Measurements on UAlCo (P-62m, Fe2P type, modified Curie-Weiss fit with temperature-independent term) yield a Curie-Weiss temperature of 25 K.
By experiment, one obtains for Mn2Ga5 (463 to 723 K) a Curie-Weiss temperature of 451 K.
Measurements on MnO (f.c.c.) yield a Curie-Weiss temperature of -610 K.
Measurements on CuF2 (monoclinic) yield a Curie-Weiss temperature of -200 K.
By experiment, one obtains for Rh2MnGe (Fm-3m, L2_1) a Curie-Weiss temperature of 460 K.
By experiment, one obtains for RbFe3(SO4)2(OH)6 (R-3m, jarosite) a Curie-Weiss temperature of -829 K.
Measurements on TbNi2B2C (along c) yield a Curie-Weiss temperature of -8.3 K.
By experiment, one obtains for Ce (polycrystal, 100th cooling, mixed gamma-fcc and dhcp phases) a Curie-Weiss temperature of -38 K.
Measurements on DyCd (Pm-3m, CsCl type, sample with excess rare earth) yield a Curie-Weiss temperature of 80 K.
Measurements on Tb2Ti2O7 (pyrochlore, approximate) yield a Curie-Weiss temperature of -20 K.
By experiment, one obtains for Cr0.002Au0.998 (approximate, spin-glass alloy) a Curie-Weiss temperature of 0 K.
Measurements on CoCl2(H2O)6 (C2/m) yield a Curie-Weiss temperature of -20 K.
By experiment, one obtains for V2O3 (metallic state, below 400 K, Curie-Weiss fit with constant term, in the basal plane) a Curie-Weiss temperature of -649 K.
By experiment, one obtains for Eu (fit over 140-300 K) a Curie-Weiss temperature of 108 K.
By experiment, one obtains for CsMnF3 a Curie-Weiss temperature of -91 K.
Measurements on RbMnF3 yield a Curie-Weiss temperature of -136 K.
By experiment, one obtains for GdNi2Ge2 a Curie-Weiss temperature of -19 K.
By experiment, one obtains for YbMn0.25Cr0.75O3 (orthorhombic) a Curie-Weiss temperature of -83 K.
By experiment, one obtains for CeNi2As2 (LT) a Curie-Weiss temperature of -10 K.
Measurements on Ni (fit above 950 K) yield a Curie-Weiss temperature of 538 K.
By experiment, one obtains for TiBr2 (90 to 300 K) a Curie-Weiss temperature of -1110 K.
By experiment, one obtains for EuGd2S4 (I-43d, Th3P4 type) a Curie-Weiss temperature of 1 K.
Measurements on ErCu2Ge2 yield a Curie-Weiss temperature of -4.5 K.
Measurements on GdCo2B2 (along a) yield a Curie-Weiss temperature of 30 K.
By experiment, one obtains for DyAlO3 (powder, Curie-Weiss fit below 310 K) a Curie-Weiss temperature of -1 K.
By experiment, one obtains for Rh2MnGa (B2) a Curie-Weiss temperature of 60 K.
By experiment, one obtains for K2ReCl6 (measurements extending to liquid helium temperatures) a Curie-Weiss temperature of -55 K.
Measurements on CrI3 (vacancy-ordered CdCl2 type) yield a Curie-Weiss temperature of 70 K.
Measurements on Y2Ir2O7 (Fd-3m, polycrystal, pyrochlore) yield a Curie-Weiss temperature of -386 K.
By experiment, one obtains for Nd2S3 (α, Curie-Weiss fit above 100 K, along b, 100 to 300 K) a Curie-Weiss temperature of -20 K.
Measurements on TbCo2Si2 (I4/mmm, powder, ThCr2Si2 type) yield a Curie-Weiss temperature of -73 K.
Measurements on TbB4 (P4/mbm, along c) yield a Curie-Weiss temperature of -48 K.